Measurements on Pt (film, at 444 nm) yield an extinction coefficient of 3.2.
By experiment, one obtains for Pd (film, at 650 nm) an extinction coefficient of 4.3.
Measurements on Cu (at 578 nm, bulk) yield an extinction coefficient of 2.9.
Measurements on VSi2 (P6222, at 253 nm, C40, along c) yield an extinction coefficient of 3.4.
By experiment, one obtains for Sn (at 620 nm, bulk metal) an extinction coefficient of 4.8.
By experiment, one obtains for CoSi2 (Fm-3m, film, at 1550 nm, fluorite, epitaxial MBE film) an extinction coefficient of 7.6.
By experiment, one obtains for Al (film, at 590.4 nm, evaporated in ultrahigh vacuum, unoxidized, 298 K) an extinction coefficient of 6.9.
By experiment, one obtains for Co (at 633 nm, in the basal plane) an extinction coefficient of 4.2.
Measurements on Al (at 500 nm) yield an extinction coefficient of 5.6.
Measurements on Pt (at 600 nm) yield an extinction coefficient of 4.1.
By experiment, one obtains for Al2O3 (R-3c, at 10000 nm, sapphire, in the basal plane) an extinction coefficient of 0.018.
By experiment, one obtains for Au (film, at 1000 nm, evaporated mirror coating) an extinction coefficient of 6.
Measurements on Ge (at 500000 nm) yield an extinction coefficient of 0.0048.
By experiment, one obtains for Ag (film, at 600 nm, thick annealed film) an extinction coefficient of 3.8.
By experiment, one obtains for Y2O3 (film, at 250 nm) an extinction coefficient of 0.005.
Measurements on W (polycrystal, at 546.1 nm, substrate under anodic oxide, fitted with film, 298 K) yield an extinction coefficient of 2.8.
Measurements on TiN0.2C0.8 (at 400 nm) yield an extinction coefficient of 2.3.
Measurements on AgInTe2 (amorphous, film, at 650 nm) yield an extinction coefficient of 0.6.
Measurements on VSi2 (P6222, at 1549.8 nm, C40, in the basal plane) yield an extinction coefficient of 2.1.
By experiment, one obtains for Co (at 2480 nm, along c) an extinction coefficient of 7.2.
Measurements on Cu (film, at 650 nm, evaporated mirror coating) yield an extinction coefficient of 3.6.
Measurements on InAs (at 826.6 nm) yield an extinction coefficient of 0.43.
Measurements on K (at 472 nm, bulk, measured behind glass) yield an extinction coefficient of 1.
By experiment, one obtains for GaAs (at 37100 nm, at reststrahlen peak of K, approximate) an extinction coefficient of 12.